Values from experiment

compound, source, resistivity [μΩ cm]
Fe20Ni80, lab-measured, 16
"Y (hexagonal, in the basal plane)", lab-measured, 72
Al (78 K), lab-measured, 0.23
"Pt0.826Rh0.174 (10 wt% Rh alloy, 1773 K)", lab-measured, 58.2
Zn (200 K), lab-measured, 3.77
Th (293 K), lab-measured, 14
"Ta0.07Al0.93 (film, sputtered thin film)", lab-measured, 60
"Ru (ideal, residual resistivity subtracted, 80 K)", lab-measured, 0.64
"Cu0.358Pd0.642 (25 wt% Cu, 400 K)", lab-measured, 47.43
"Al (5N purity, RRR about 1000, 77 K)", lab-measured, 0.23
"Pd (ideal part, residual resistivity excluded, 273 K)", lab-measured, 9.77
"Cd (printed value is electrical conductivity, 323 K)", lab-measured, 8.319
"Ti0.898Sn0.102 (polycrystal, quenched from 1300 C, 298 K)", lab-measured, 169
"Cu (polycrystal, ETP copper, annealed, 293 K)", lab-measured, 1.69
"HfTe5 (orthorhombic, along a, 298 K)", lab-measured, 400
"La (hexagonal, 298 K)", lab-measured, 57